Values from experiment

As measured, Bi0.67Ba0.33Fe0.67Ti0.33O3 (ceramic, diffuse frequency-dependent maximum, 2 wt% Bi2O3 added, mechanically activated) is found to have a ferroelectric Curie temperature of 685 K.
As measured, Pb0.56Sn0.44Te (transition from cubic to rhombohedral phase; depends on carrier density) is found to have a ferroelectric Curie temperature of 54 K.
As measured, SnTe (approximate; depends on hole concentration) is found to have a ferroelectric Curie temperature of 98 K.
BaTi0.95Ge0.05O3 (P4mm, ceramic, tetragonal perovskite) was studied experimentally, and its ferroelectric Curie temperature equals 400.1 K.
As measured, KH2PO4 is found to have a ferroelectric Curie temperature of 121 K.
Sr1.25Ba3.75Nb10O30 (tetragonal tungsten bronze, diffuse transition, approximate) was studied experimentally, and its ferroelectric Curie temperature equals 469 K.
As measured, BaFeF5 (I4, tetragonal, from dielectric constant divergence) is found to have a ferroelectric Curie temperature of 730 K.
PbFe0.5Nb0.5O3 (ceramic, diffuse transition, from permittivity maximum) was studied experimentally, and its ferroelectric Curie temperature equals 371 K.
Ba5HoTi3V7O30 (polycrystal, at 100 kHz) was studied experimentally, and its ferroelectric Curie temperature equals 500 K.
As measured, Lu2MnCoO6 (double perovskite) is found to have a ferroelectric Curie temperature of 35 K.
PbNb2O6 (orthorhombic) was studied experimentally, and its ferroelectric Curie temperature equals 843 K.
Na0.75Cd0.125NbO3 (ceramic) was studied experimentally, and its ferroelectric Curie temperature equals 473 K.